Experimental results

compound, source, effective paramagnetic moment [μB]
"NdRu4As12 (filled skutterudite, Curie-Weiss fit above 60 K, for Nd)", measured, 3.6
"K3CoF6 (high spin, for Co)", measured, 5.5
"SmFe4P12 (Im-3, filled skutterudite, for Sm)", measured, 0.79
"CoGa0.5Rh1.5O4 (Fd-3m, spinel, quenched from 1073 K, for Co)", measured, 4.7
GdNi (for Gd), measured, 8.1
"Rb(Zn0.85Li0.10Mn0.05)4As3 (polycrystal, approximate value, for Mn)", measured, 5
"CaCuSi4O10 (polycrystal, linear 50-300 K region extrapolated to 0 K, removing temperature-independent paramagnetism; at 5 kOe, for Cu)", measured, 1.8
"MnSe0.9Te0.1 (Fm-3m, NaCl type, for Mn)", measured, 5.5